Experimental results

composition, source, unit cell
K0.6Nb2F6 (orthorhombic hexagonal-tungsten-bronze type), lab-measured, "a = 7.54 Å, b = 13.06 Å, c = 7.75 Å"
"YCo3H1.06 (R-3m, powder, PuNi3 type)", lab-measured, "a = 5.012 Å, c = 25.86 Å"
ZnMoTeO6 (orthorhombic), lab-measured, c = 8.911 Å
Ga3LaSnS7 (monoclinic), lab-measured, "a = 11.355 Å, b = 9.618 Å, c = 11.514 Å"
"DyNiB4 (I4/mmm, 298 K)", lab-measured, "a = 7.536 Å, c = 8.522 Å"
Bi2Te3 (R-3m), lab-measured, "a = 4.38 Å, c = 30.57 Å"
"Li0.20Mn2.06O4 (Fd-3m, spinel, after electrochemical charge)", lab-measured, a = 8.096 Å
Ba2Li3(PO3)7, lab-measured, "a = 18.014 Å, b = 8.535 Å, c = 11.584 Å"
"Al0.48In0.52As (F-43m, zincblende)", lab-measured, a = 5.869 Å
"Ca3Si(OH)6(CO3)(SO4)(H2O)12 (thaumasite, 298 K)", lab-measured, "a = 11.054 Å, c = 10.411 Å"
"SrNdMnO4 (I4/mmm, K2NiF4 type)", lab-measured, "a = 3.777 Å, c = 12.96 Å"
"ZnI2 (I41/acd, tetragonal)", lab-measured, "a = 12.32 Å, c = 23.56 Å"
Ag5SbS4 (stephanite), lab-measured, c = 8.48 Å
"In0.048Ga0.952As (powder, layer removed from substrate, unstrained; composition derived from Vegard's law)", lab-measured, a = 5.673 Å
Ge5Sb2Te8 (trigonal), lab-measured, "a = 4.201 Å, c = 27.78 Å"
Ag2HgSnS4 (wurtzite-stannite), lab-measured, b = 7.026 Å
"Be2SiO4 (R-3, H1_3 type)", lab-measured, "a = 12.46 Å, c = 8.24 Å"
"Pr (Im-3m, β, bcc (tungsten type), high-temperature phase, above 792 C)", lab-measured, a = 4.13 Å
"Yb5CuSn3 (P63/mcm, Ti5Ga4 type)", lab-measured, "a = 8.892 Å, c = 6.518 Å"
"LiCoPO4 (powder, olivine, hydrothermal from CoSO4, carbon-coated, annealed 700 C)", lab-measured, "a = 10.23 Å, b = 5.935 Å, c = 4.708 Å"
MnTa2O6 (columbite), lab-measured, a = 14.436 Å
"PdTe (P63/mmc, NiAs type)", lab-measured, "a = 4.152 Å, c = 5.67 Å"
Sn (β), lab-measured, "a = 5.83 Å, c = 3.18 Å"
"Pt3Sn (Pm-3m, ordered Cu3Au type)", lab-measured, a = 3.993 Å